Values from experiment

Researchers measured Al2O3 (polycrystal average from single-crystal values, 298 K) and found that its Young's modulus is 403 GPa. When Au (293 K) is measured, the Young's modulus is 77.2 GPa. When Ir (fcc) is measured, the Young's modulus is 530 GPa. When SiO2 (quartz, Z-cut) is measured, the Young's modulus is 97 GPa. Researchers measured Cu (fcc) and found that its Young's modulus is 110 GPa. Researchers measured BN (ceramic, hexagonal, hot-pressed, parallel to pressing, 298 K) and found that its Young's modulus is 85.495 GPa. When H2O (polycrystal, ice, dynamic, fresh-water ice, T is air temperature, 264 K) is measured, the Young's modulus is 9.29 GPa. When Al2O3 (corundum) is measured, the Young's modulus is 400 GPa.